H2 (solid) by measurement -> melting point -259.36 °C
N2H4(H2O) (solid, trigonal) by measurement -> melting point -51.7 °C
USi1.88 (Cc type, body-centred tetragonal, incongruent) by measurement -> melting point 1710 °C
CsCaBr3 (congruent, liquidus at 50 mol% CaBr2) by measurement -> melting point 822.9 °C